Reported measurements

As measured, AgIn5S8 (Fd-3m, spinel) is found to have a melting point of 1075 °C.
Sn was studied experimentally, and its melting point equals 232.06 °C.
As measured, Li3N (approximate) is found to have a melting point of 840 °C.
Fe2TiO4 was studied experimentally, and its melting point equals 1375 °C.
As measured, O2 (solid) is found to have a melting point of -218.8 °C.
Nb3B4 (orthorhombic) was studied experimentally, and its melting point equals 2935 °C.
As measured, Pd0.67Ag0.33 is found to have a melting point of 1415 °C.
ZrB2 (P6/mmm, AlB2 type (C32)) was studied experimentally, and its melting point equals 3250 °C.
PdBe was studied experimentally, and its melting point equals 1460 °C.
TaC was studied experimentally, and its melting point equals 3893 °C.
NaI was studied experimentally, and its melting point equals 659.3 °C.
As measured, Bi5Tl3 (δ, congruent, liquidus maximum) is found to have a melting point of 212 °C.